formula & method & pressure derivative of the bulk modulus \\
\hline
Na & experiment & 3.6 \\
CsI & experiment & 5.8 \\
CaFeSi2O6 (C2/c, hedenbergite, 298 K) & experiment & 4.3 \\
Mg3Al2Si3O12 (adiabatic bulk modulus, 298 K) & experiment & 4.5 \\
Rb & experiment & 4.2 \\
Cu (298 K) & experiment & 5.5 \\
LiI & experiment & 6 \\
LiCl (Fm-3m, NaCl structure) & experiment & 5.6 \\
NaAlSi3O8 (albite) & experiment & 6 \\
Ni3V2O8 (orthorhombic kagome staircase, third-order Birch-Murnaghan fit to 23 GPa, 298 K) & experiment & 4.4 \\
AgCl0.391Br0.609 & experiment & 6.9 \\
Fe (P63/mmc, hcp, Vinet EoS fit, extrapolated to zero pressure, 298 K) & experiment & 5.4 \\
ThS (powder, isothermal) & experiment & 5.4 \\
Cu (isentropic, ambient conditions) & experiment & 5.2 \\
CaO (Fm-3m, rock salt, adiabatic modulus, 298 K) & experiment & 5.9 \\
RbI (6-coordinate) & experiment & 5.3 \\
Ba & experiment & 2.8 \\
Au0.9705Ni0.0295 (296.5 K) & experiment & 6.4 \\
Li (295 K) & experiment & 3.6 \\
CaMoO4 & experiment & 4.2 \\
Fe (P63/mmc, hcp, high-pressure phase, extrapolated to zero pressure, 300 K) & experiment & 5.2 \\
Pb (298 K) & experiment & 5.5 \\
Na (295 K) & experiment & 3.8 \\
Mg2Si2O6 (P21/c, clinoenstatite P21/c) & experiment & 6.6 \\
C60 (sc, orientationally ordered, 236 K) & experiment & 13 \\
Fe3Al2Si3O12 (powder, almandine, isothermal) & experiment & 3 \\
Fe0.601Si0.399 (α (bcc)) & experiment & 3.5 \\
SiO2 (quartz) & experiment & 5.4 \\
MnO (manganosite, adiabatic) & experiment & 4.7 \\
Cu & experiment & 5.3 \\
BN (cubic, nanocrystalline) & experiment & 2.3 \\
Mg3Al2Si3O12 (garnet, adiabatic) & experiment & 4.9 \\